Experiments find that Pd (outgassed surface) has a work function of 4.96 eV.
Experiments find that FeB has a work function of 3.6 eV.
Experiments find that U has a work function of 3.65 eV.
Experiment gives ZnO (film, ALD film) a work function of 4.3 eV.
Experiment gives Ta a work function of 3.93 eV.
Experiments find that UN has a work function of 3.1 eV.
Experiments find that ZnO ((000-1) face, O-terminated, in UHV) has a work function of 4.95 eV.
Experiments find that GaSb (300 K) has a work function of 4.76 eV.
Experiments find that Zr has a work function of 4.15 eV.
Experiments find that Mn has a work function of 3.95 eV.
Experiments find that Nb (Im-3m, (111) face, bcc) has a work function of 4.36 eV.
Experiment gives Ag ((100) face) a work function of 4.62 eV.